Measurements on Ni (Nickel 200, commercial purity, 298 K) yield a Poisson's ratio of 0.31.
By experiment, one obtains for W (single crystal or bulk) a Poisson's ratio of 0.28.
Measurements on Si3N4 (ceramic, cutting-tool ceramic) yield a Poisson's ratio of 0.28.
By experiment, one obtains for SiO2 (amorphous, vitreous silica, under 100 ppm water, 1273 K) a Poisson's ratio of 0.193.
Measurements on Ag (fcc, commercial purity) yield a Poisson's ratio of 0.37.
By experiment, one obtains for Cu (polycrystal, annealed, commercial purity) a Poisson's ratio of 0.34.
By experiment, one obtains for Ti (300 K) a Poisson's ratio of 0.322.
By experiment, one obtains for Si3N4 (ceramic, HIP-sintered with Al2O3 and Y2O3 additives) a Poisson's ratio of 0.28.
By experiment, one obtains for Cu3Sn (orthorhombic ε) a Poisson's ratio of 0.3.
Measurements on Si3N4 (bulk ball) yield a Poisson's ratio of 0.22.
Measurements on NiTi (martensite) yield a Poisson's ratio of 0.33.
By experiment, one obtains for TaC0.99 (Fm-3m, polycrystal, B1, 298 K) a Poisson's ratio of 0.21.
Measurements on CsBr (Pm-3m, cesium chloride, from stiffness constants, along [100]) yield a Poisson's ratio of 0.21.
By experiment, one obtains for Pt0.678Rh0.322 (20 wt% Rh, 298 K) a Poisson's ratio of 0.342.
Measurements on SiO2 (quartz) yield a Poisson's ratio of 0.064.
By experiment, one obtains for W (polycrystal, rough value) a Poisson's ratio of 0.3.